Experimental results

formula, source, unit cell
"Mn (P4132, β, high-temperature phase)", experimental, a = 6.315 Å
"Ti0.68Al0.32N (Fm-3m, film, NaCl type, sputtered coating)", experimental, a = 4.24 Å
"MoB2 (P6/mmm, AlB2 type)", experimental, "a = 3.05 Å, c = 3.113 Å"
CaGe (orthorhombic), experimental, "a = 4.001 Å, b = 4.575 Å, c = 10.845 Å"
"Ni57.8P4.8Sn37.4 (P63/mmc, Ni3Sn2 HT, InNi2 type, solid solution equilibrated at 850 C)", experimental, "a = 4.036 Å, c = 5.164 Å"
"Cr (Im-3m, α, bcc (A2))", experimental, a = 2.873 Å
La1.7Sr1.3Cu2O6 (powder), experimental, "a = 3.85 Å, c = 20.102 Å"
Li3ZrS3 (cell with a doubled relative to the MX3 parent), experimental, a = 11.2 Å
WO3 (triclinic), experimental, b = 7.522 Å
FeTi (ordered bcc), experimental, a = 2.97 Å
"(NH4)3TiF7 (P4/mbm, K3SiF7 type)", experimental, "a = 8.33 Å, c = 5.96 Å"
Mg3(PO4)2 (farringtonite), experimental, "a = 7.596 Å, b = 8.231 Å, c = 5.077 Å"
Ca3SnMgGe3O12 (garnet), experimental, a = 12.44 Å
"Li3Sb (α, hexagonal)", experimental, a = 4.701 Å
"Tl4PbS3 (β, orthorhombic)", experimental, "a = 8.916 Å, b = 8.795 Å, c = 8.211 Å"
"Ho (P63/mmc, A3)", experimental, "a = 3.57 Å, c = 5.63 Å"
P4S10 (triclinic cell), experimental, "a = 9.07 Å, b = 9.18 Å, c = 9.19 Å"
Ag6Si2O7 (monoclinic), experimental, "a = 10.264 Å, b = 5.259 Å, c = 8.052 Å"
"Cs2Nb(O2)Cl5 (Fm-3m, K2PtCl6 type)", experimental, a = 10.24 Å
"RbSc(SO4)2 (P321, hexagonal)", experimental, c = 8.3 Å
Na2MgSiO4, experimental, "a = 7.015 Å, c = 5.26 Å"
"Cs2NH4GaF6 (Fm-3m, cubic elpasolite)", experimental, a = 9.206 Å
"Zr2TlC (P63/mmc, M2AX (211 MAX phase))", experimental, "a = 3.36 Å, c = 14.78 Å"
Cs3CoCl5 (tetragonal), experimental, "a = 9.219 Å, c = 14.554 Å"
"YGe (powder, CrB type)", experimental, "a = 4.259 Å, b = 10.67 Å, c = 3.932 Å"
"MgWO4 (powder, huanzalaite)", experimental, "a = 4.687 Å, b = 5.675 Å, c = 4.928 Å"
Tl4SnS4 (monoclinic), experimental, b = 8.28 Å
"KAl3(OH)6(SO4)2 (R3m, alunite)", experimental, "a = 6.97 Å, c = 17.38 Å"
Mo4O11, experimental, "a = 24.4 Å, b = 5.45 Å, c = 6.7 Å"
"Nd (Im-3m, bcc, 1106 K)", experimental, a = 4.13 Å
"TlBa2Eu1.5Ce0.5Cu2O9 (I4/mmm, Tl1222)", experimental, "a = 3.878 Å, c = 30.423 Å"
MgSiF6(H2O)6, experimental, "a = 8.44 Å, b = 9.49 Å, c = 6.48 Å"